CeMgZn2 (Fm-3m, polycrystal, Heusler-type cubic, upper transition TN1, at 0.1 T; second transition at lower temperature) | measured | Néel temperature 5.4 K